Measured properties

- Dy0.6Er0.4Al2 (average over both rare earths): effective paramagnetic moment (experimental) 10.3 μB
- Co2VGa (Fm-3m, L2_1, for Co): effective paramagnetic moment (experimental) 1.5 μB
- GdFe2Si2 (for Gd): effective paramagnetic moment (experimental) 8.18 μB
- TiF3 (effective moment at the stated temperature, for Ti, 300 K): effective paramagnetic moment (experimental) 1.75 μB
- Nd2(SO4)3(H2O)8 (for Nd): effective paramagnetic moment (experimental) 3.62 μB
- TbP (Fm-3m, NaCl type, for Tb): effective paramagnetic moment (experimental) 9.82 μB
- Sr2CrO4 (for Cr, 298 K): effective paramagnetic moment (experimental) 2.8 μB
- K2TcBr6 (Fm-3m, K2PtCl6 type, for Tc): effective paramagnetic moment (experimental) 4.06 μB
- GdCl3 (for Gd): effective paramagnetic moment (experimental) 7.85 μB
- Ho0.4Gd0.6Al2 (average over both rare earths): effective paramagnetic moment (experimental) 8.99 μB
- UNi0.8Fe0.2Al (P-62m, powder, ZrNiAl type, modified Curie-Weiss fit above 50 K, for U): effective paramagnetic moment (experimental) 1.9 μB
- (NH4)3Mo(NCS)6(H2O)4 (for Mo, 295 K): effective paramagnetic moment (experimental) 3.7 μB
- Mg42Gd8Zn50 (F-type icosahedral quasicrystal, approximate value, for Gd): effective paramagnetic moment (experimental) 8 μB
- URh2Si2 (I4/mmm, ThCr2Si2 type, for U): effective paramagnetic moment (experimental) 2.65 μB
- CrI3 (vacancy-ordered CdCl2 type, for Cr): effective paramagnetic moment (experimental) 4.03 μB
- Eu (Im-3m, bcc, Curie-Weiss above 100 K, for Eu): effective paramagnetic moment (experimental) 8.3 μB
- TaS (for Ta): effective paramagnetic moment (experimental) 0.57 μB
- Cs3MnCl5 (I4/mcm, Cs3CoCl5 type, for Mn, 300 to 680 K): effective paramagnetic moment (experimental) 5.85 μB
- Co(NO3)2(H2O)6 (for Co): effective paramagnetic moment (experimental) 4.54 μB
- HoRhIn5 (for Ho, along [100]): effective paramagnetic moment (experimental) 10.69 μB
- MnSn2 (I4/mcm, C16 (CuAl2 type), for Mn): effective paramagnetic moment (experimental) 3.75 μB
- K3Fe(CN)6 (orthorhombic, for Fe, 300 K): effective paramagnetic moment (experimental) 2.25 μB
- (NH4)2FeF5(H2O) (for Fe): effective paramagnetic moment (experimental) 5.78 μB
- Ce3Ga (Pm-3m, AuCu3 type, fit above about 73 K, for Ce): effective paramagnetic moment (experimental) 2.64 μB
- Fe3Mo3N (η-carbide type, for Fe): effective paramagnetic moment (experimental) 2.14 μB
- PuP (modified Curie-Weiss fit with constant term, not corrected for exchange, for Pu): effective paramagnetic moment (experimental) 1.06 μB
- VBr2(H2O)4 (for V, 82 K): effective paramagnetic moment (experimental) 3.8 μB
- Cs2IrF6 (for Ir, 297 K): effective paramagnetic moment (experimental) 1.42 μB
- N2H6(MoF6)2 (for Mo): effective paramagnetic moment (experimental) 1.79 μB
- UIr4Al15 (Curie-Weiss fit, 0.1 T, for U): effective paramagnetic moment (experimental) 2.65 μB
- Cs2NaErCl6 (for Er, 2.5 to 75 K): effective paramagnetic moment (experimental) 8.95 μB
- GdFe0.4Si1.6 (P6/mmm, AlB2 type, for Gd): effective paramagnetic moment (experimental) 9.06 μB